Reported measurements

[lab-measured] Rh (at 1060 nm): reflectance = 83 %
[lab-measured] Ag (film, at 397 nm): reflectance = 96.2 %
[lab-measured] Ge (amorphous, at 10600 nm, typical value, varies with preparation, 298 K): reflectance = 34 %
[lab-measured] PbHgCu3BiSe5 (at 400 nm, petrovicite, R2, polished section): reflectance = 44.4 %
[lab-measured] Be3Al2Si6O18 (at 22000 nm, beryl, natural crystal, South West Africa, in the basal plane): reflectance = 35.6 %
[lab-measured] Ag (film, at 650 nm, fresh vacuum-deposited surface): reflectance = 98.3 %
[lab-measured] As2S3 (amorphous, at 20000 nm): reflectance = 12 %
[lab-measured] Pt (at 589 nm): reflectance = 71.9 %
[lab-measured] Ag5SbS4 (Cmc21, at 640 nm, stephanite, R2, higher polarised reflectance): reflectance = 27.8 %
[lab-measured] Cu (at 2000 nm, commercial copper, polished): reflectance = 95.5 %
[lab-measured] Cu (at 10600 nm, uncoated mirror): reflectance = 99.2 %
[lab-measured] Au (gold, white-light average, not a single wavelength): reflectance = 72 %
[lab-measured] Sn2S3 (ottemannite, natural mineral, in air): reflectance = 30 %
[lab-measured] Hf (at 124 nm, along c): reflectance = 23.5 %
[lab-measured] Si (at 200 nm): reflectance = 74 %
[lab-measured] AgFe2S3 (at 546 nm, argentopyrite, R1, minimum reflectance direction, in air): reflectance = 26.4 %
[lab-measured] Pt (at 8850 nm): reflectance = 96.6 %
[lab-measured] FeS2 (Pa-3, pyrite, visible light): reflectance = 54 %
[lab-measured] CuFe2S3 (at 420 nm, cubanite, maximum): reflectance = 28 %
[lab-measured] NiAsS (at 546 nm, gersdorffite): reflectance = 54.2 %
[lab-measured] W (at 750 nm): reflectance = 52 %
[lab-measured] Au (film, at 650 nm, freshly evaporated mirror coating): reflectance = 95.5 %
[lab-measured] Ag (yellow light): reflectance = 90.3 %
[lab-measured] Ag3Pb6Sb11S24 (P21/c, at 700 nm, ramdohrite, R2, higher of two polarised values): reflectance = 36.4 %
[lab-measured] Cu5AgPbS4 (at 640 nm, furutobeite, R1 polarisation): reflectance = 34.9 %
[lab-measured] Cu5Te3 (at 700 nm, weissite, R2, higher of the bireflectance pair): reflectance = 30.2 %
[lab-measured] SbAs (R-3m, at 580 nm, stibarsen, R1 of bireflectance pair, polished section): reflectance = 60.8 %
[lab-measured] KBr (at 33000 nm, residual-ray band): reflectance = 3.2 %
[lab-measured] Cu (at 589.3 nm, derived from measured optical constants): reflectance = 73 %
[lab-measured] SiC (at 193 nm): reflectance = 41.1 %
[lab-measured] Cu (at 10600 nm): reflectance = 99 %
[lab-measured] CaWO4 (at 10000 nm, scheelite, polished surface): reflectance = 2 %